Reported measurements

Experiment gives InAs0.4Sb0.6 (approximate composition of gap minimum; may be raised by Moss-Burstein shift, optical absorption, 298 K) an optical gap of 0.1 eV.

Experiment gives CdTe (approximate one-photon absorption edge, 298 K) an optical gap of 1.5 eV.

Experiment gives WO3 (amorphous, film, CVD, annealed at 400 C, indirect allowed extrapolation, spectroscopic ellipsometry) an optical gap of 3.07 eV.

Experiments find that Cu4O3 (film, paramelaconite, approximate, sputtered film, direct allowed transition assumed, Tauc plot, 298 K) has an optical gap of 1.75 eV.

Experiments find that Si0.64Ge0.36 (amorphous, film, hydrogenated (about 10 at.% H), E04 gap (absorption 10^4 cm-1), photothermal deflection spectroscopy) has an optical gap of 1.7 eV.

Experiment gives Bi1.5Sb0.5Te1.3Se1.7 (direct, linear fit of ε2 squared, 300 K) an optical gap of 0.27 eV.

Experiment gives Ag2Ga2SiSe6 (100 K) an optical gap of 2.13 eV.

Experiments find that CuInSe2 (film, chalcopyrite, approximate, anomalously high, flash-evaporated film) has an optical gap of 1.15 eV.

Experiments find that Ga2O3 (film, ε, HVPE film) has an optical gap of 4.9 eV.

Experiments find that CdS (film, cubic (zincblende), chemical bath deposited on glass, annealed in H2 at 250 C, optical transmission and reflection, 298 K) has an optical gap of 2.41 eV.

Experiments find that MnPS3 (monoclinic) has an optical gap of 3.0 eV.

Experiment gives SnS (film, orthorhombic, direct, 3% Sb doped, annealed at 573 K, Tauc plot, 298 K) an optical gap of 1.5 eV.

Experiment gives LaVO3 (perovskite, approximate value) an optical gap of 1.0 eV.

Experiments find that Se (monoclinic, from half-maximum of photoconductivity, photoconductivity spectral response) has an optical gap of 2.4 eV.

Experiment gives Lu2O3 (approximate value, optical) an optical gap of 5.5 eV.

Experiment gives MgF2 (approximate one-photon absorption edge) an optical gap of 11.8 eV.

Experiment gives (In0.2Ga0.8)2O3 (film, ε, direct transition extrapolation, mist CVD film, optical absorption Tauc plot) an optical gap of 4.5 eV.

Experiments find that TiO2 (I41/amd, film, anatase, indirect, sol-gel film, 11 nm crystallites, Tauc plot) has an optical gap of 3.46 eV.

Experiments find that AlN (film, doped with 2% O, direct edge analysis, VUV optical absorption) has an optical gap of 5.8 eV.

Experiments find that C60 (fullerene solid, optical measurements) has an optical gap of 1.8 eV.

Experiment gives Si0.97H0.03 (amorphous, film, Tauc gap, reactively sputtered a-Si:H, 3 at.% H, transmission) an optical gap of 1.58 eV.

Experiments find that Sn0.975Mg0.025O2 (film, direct-gap plot, spin-coated on quartz, nominal Mg content, transmission Tauc plot) has an optical gap of 3.76 eV.

Experiments find that WO3 (film, film by thermal oxidation of W at 700-750 C) has an optical gap of 2.5 eV.

Experiment gives CdO (film, pulsed laser deposited) an optical gap of 2.83 eV.